{"formula": "LiF (Fm-3m, rock-salt)", "source": "lab-measured", "Vickers hardness [kgf/mm²]": 119}